Experimental results

Task: give the experimental result for SiC (ceramic, sintered substrate).
Answer: thermal conductivity 270 W/(m K)

Q: What thermal conductivity has been measured for Ge (298 K)?
A: 60.7 W/(m K).

Task: give the experimental result for KCl (grown from a melt, 83 K).
Answer: thermal conductivity 40.2 W/(m K)

Task: give the experimental result for BeO (ceramic, α, 99.5% BeO, 2.90 g/cm3, 293 K).
Answer: thermal conductivity 280 W/(m K)

Task: give the experimental result for Au0.703Cu0.297 (373 K).
Answer: thermal conductivity 67.454 W/(m K)

Q: What thermal conductivity has been measured for Zr (589 K)?
A: 18.7 W/(m K).

Task: give the experimental result for ThO2 (366 K).
Answer: thermal conductivity 12.6 W/(m K)

Task: give the experimental result for Cu (technical-grade copper, 293 K).
Answer: thermal conductivity 372 W/(m K)

Task: give the experimental result for ZnS (hexagonal, 150 K).
Answer: thermal conductivity 70 W/(m K)

Q: What thermal conductivity has been measured for Mo2Ti2AlC3 (ceramic, 99% dense, 300 K)?
A: 6.82 W/(m K).

Task: give the experimental result for Si (Fd-3m, diamond cubic, 100 K).
Answer: thermal conductivity 913 W/(m K)

Task: give the experimental result for Hf (273 to 373 K).
Answer: thermal conductivity 21 W/(m K)

Task: give the experimental result for Pt0.899Ir0.101.
Answer: thermal conductivity 30 W/(m K)

Task: give the experimental result for C (graphite, Canadian natural graphite, read from curve, in the basal plane, 350 K).
Answer: thermal conductivity 418.4 W/(m K)

Q: What thermal conductivity has been measured for Zn4Sb3 (crystalline, 298 K)?
A: 0.9 W/(m K).

Task: give the experimental result for Cu0.53Ni0.47 (constantan, 55/45 by weight, 200 K).
Answer: thermal conductivity 19 W/(m K)

Task: give the experimental result for InAs (zincblende, 298 K).
Answer: thermal conductivity 26 W/(m K)

Q: What thermal conductivity has been measured for Na (293 K)?
A: 134.15 W/(m K).

Task: give the experimental result for Gd3Sc2Ga3O12.
Answer: thermal conductivity 7 W/(m K)

Task: give the experimental result for Ag (nominal value, 300 K).
Answer: thermal conductivity 430 W/(m K)

Task: give the experimental result for Zr (α (hcp), 300 K).
Answer: thermal conductivity 22.7 W/(m K)

Q: What thermal conductivity has been measured for Bi2Se3 (total, n-type, conductivity 1950 S/cm)?
A: 2.7 W/(m K).

Q: What thermal conductivity has been measured for SiO (amorphous, film, 300 K)?
A: 1.5 W/(m K).

Task: give the experimental result for W (bcc, 1600 K).
Answer: thermal conductivity 109 W/(m K)